## NpI3 (orthorhombic, 298 K)
Lab-measured results
formation enthalpy: -499 kJ/mol